Q: What refractive index has been measured for CaHAsO4 (at 589 nm, least principal value)?
A: 1.6.

Q: What refractive index has been measured for NaCl (at 530 nm, wavelength approximate, 298 K)?
A: 1.5.

Task: give the experimental result for CaAl2O4 (at 589 nm, middle principal value).
Answer: refractive index 1.7

Task: give the experimental result for MnSO4(H2O)5 (at 589 nm, jokokuite, least principal value).
Answer: refractive index 1.5

Q: What refractive index has been measured for NaI (Fm-3m, n infinity, electronic long-wavelength limit)?
A: 1.7.

Q: What refractive index has been measured for AlF3 (film, at 193 nm)?
A: 1.4.

Q: What refractive index has been measured for Yb2Si2O7 (at 589 nm, least principal value)?
A: 1.7.

Task: give the experimental result for CaF2 (Fm-3m, at 265.2 nm, fluorite, natural crystal, 297 K).
Answer: refractive index 1.5